composition, source, unit cell
Cu1.879Zn1.061SnS4 (tetragonal), experimental, "a = 5.43 Å, c = 10.83 Å"
"ZnSc2S4 (Fd-3m, spinel)", experimental, a = 10.48 Å
"Mg2Si (β, cubic, precipitate phase in Al-Mg-Si alloys)", experimental, a = 6.35 Å
Th2Se3 (D5_8), experimental, "a = 11.57 Å, b = 4.27 Å, c = 11.34 Å"
"CuBr (F-43m, γ, zinc blende, 298 K)", experimental, a = 5.7 Å
"GdMnO3 (GdFeO3 type, Pbnm setting)", experimental, "a = 5.32 Å, b = 5.87 Å, c = 7.43 Å"
"AlFe24(OH)12O6(PO4)17(H2O)75 (P63/m, cacoxenite)", experimental, "a = 27.67 Å, c = 10.65 Å"
"SiO2 (α-cristobalite, tetragonal)", experimental, "a = 4.97 Å, c = 6.92 Å"